Measured properties

ZnO (hexagonal) | measured | static permittivity 8.5
Ca0.64La0.36Ti0.64Ga0.36O3 (ceramic, at 8 GHz) | measured | static permittivity 46.5
BN (film, at 1 kHz, deposited on Cu, 398 K) | measured | static permittivity 4.5
Ta2O5 (film, sputtered, before oxygen anneal, interfacial layer excluded) | measured | static permittivity 25
FeCr2O4 (chromite) | measured | static permittivity 15.5
BaTiO3 (constant stress (unclamped), along c, 298 K) | measured | static permittivity 135
BaTiO3 (P4mm, tetragonal, at 1 kHz, along a, 296 K) | measured | static permittivity 4600
SiO2 (amorphous, fused silica, microwave substrate) | measured | static permittivity 3.8
TiO2 (P42/mnm, rutile, substrate) | measured | static permittivity 100
I2 (at 50 kHz-10 MHz, along b, 298 K) | measured | static permittivity 3
Al2O3 (ceramic, at 1 kHz, 99.5% pure, porosity below 1%, 298 K) | measured | static permittivity 10
SiO2 (at 30 MHz, in the basal plane, 290 to 295 K) | measured | static permittivity 4.34
NaCl (same value 100 Hz to 25 GHz) | measured | static permittivity 5.9
Bi2Mo2O9 (ceramic, at microwave frequency) | measured | static permittivity 38
LiH3(SeO3)2 (along a, 298 K) | measured | static permittivity 29
PbNb2O6 (ceramic, poled, along poling axis, constant stress, low signal, 298 K) | measured | static permittivity 225